Experimental results

formula	bond length (experimental) [Å]
MnP (for Mn-P)	2.36